Experiments find that AlBr3(H2O)6 (at 589 nm, in the basal plane) has a refractive index of 1.605.